Laboratory data

In the laboratory, KAlSi3O8 (orthoclase, along [010]) shows a longitudinal speed of sound of 7.6 km/s. In the laboratory, KAlSi3O8 (K-feldspar) shows a longitudinal speed of sound of 5.9 km/s. In the laboratory, NaBr (298 K) shows a longitudinal speed of sound of 3.3 km/s. According to lab measurements, NaCl (Fm-3m, rock salt, Hill average of measured single-crystal constants, 298 K) has a longitudinal speed of sound of 4.6 km/s. According to lab measurements, H2O (polycrystal, ice, 273 K) has a longitudinal speed of sound of 4 km/s. According to lab measurements, Na0.47Ca0.53Al1.53Si2.47O8 (plagioclase, along [001]) has a longitudinal speed of sound of 7.3 km/s. According to lab measurements, Li (cubic, 0 K) has a longitudinal speed of sound of 5.9 km/s. According to lab measurements, SiC (ceramic, SiC-B grade, density 3.23 g/cm3) has a longitudinal speed of sound of 12 km/s. According to lab measurements, Al2O3 (α, along c, 293 K) has a longitudinal speed of sound of 11 km/s. According to lab measurements, LiF (along [100], 293 K) has a longitudinal speed of sound of 6.6 km/s. In the laboratory, B4C (ceramic, density 2.50 g/cm3) shows a longitudinal speed of sound of 13 km/s. In the laboratory, Al2O3 (isotropic average from single-crystal moduli, 1300 K) shows a longitudinal speed of sound of 10 km/s. According to lab measurements, Ag (film, 45 nm evaporated film on BK7 glass, along film normal) has a longitudinal speed of sound of 3.8 km/s. In the laboratory, Al (bulk (plate) velocity) shows a longitudinal speed of sound of 6.4 km/s. In the laboratory, MnTe (hexagonal, in 40 kOe magnetic field, 82 K) shows a longitudinal speed of sound of 3.4 km/s. In the laboratory, Au (polycrystal, 293 K) shows a longitudinal speed of sound of 3.2 km/s. In the laboratory, Mg2SiO4 (298 K) shows a longitudinal speed of sound of 8.6 km/s. According to lab measurements, Fe2.28Mg0.63Ca0.09Al2Si3O12 (Ia-3d, garnet, along [110]) has a longitudinal speed of sound of 8.5 km/s. According to lab measurements, Nd has a longitudinal speed of sound of 2.7 km/s. In the laboratory, K (along [111], 190 K) shows a longitudinal speed of sound of 2.9 km/s. In the laboratory, Rb (cubic, 0 K) shows a longitudinal speed of sound of 1.6 km/s. According to lab measurements, Ge (298 K) has a longitudinal speed of sound of 4.9 km/s. According to lab measurements, Mg0.8Fe0.2SiO3 (bronzite (orthopyroxene), along [100]) has a longitudinal speed of sound of 8.3 km/s. In the laboratory, TiO2 (P42/mnm, polycrystal, rutile) shows a longitudinal speed of sound of 9.2 km/s.